## Cu5ErSe4 (hexagonal, Cu5RTe4 type)
Experimental results
density: 6.6 g/cm³

## SiC (ceramic, indicative value)
Experimental results
density: 3.2 g/cm³